Reported measurements

[lab-measured] TiN: Debye temperature = 650 K
[lab-measured] Mo (fit where heat capacity is half the Dulong-Petit value, calorimetric): Debye temperature = 380 K
[lab-measured] Na (Debye fit to heat capacity data, calorimetric): Debye temperature = 150 K
[lab-measured] Mn (from data near half the Debye temperature, calorimetric): Debye temperature = 420 K
[lab-measured] CaO (elastic, 298 K): Debye temperature = 670 K
[lab-measured] Al (fcc): Debye temperature = 428 K
[lab-measured] La (Debye fit near T/theta = 0.3, calorimetric): Debye temperature = 130 K
[lab-measured] Al (polycrystal, from polycrystalline elastic constants, isotropic averaging, elastic): Debye temperature = 399 K
[lab-measured] NaF: Debye temperature = 492 K
[lab-measured] Ag (high-T fit to heat capacity near half the Debye temperature, calorimetric): Debye temperature = 213 K
[lab-measured] Co (Debye fit near T = 0.3 theta, calorimetric): Debye temperature = 440 K
[lab-measured] Ho (low-temperature limit (0 K)): Debye temperature = 190 K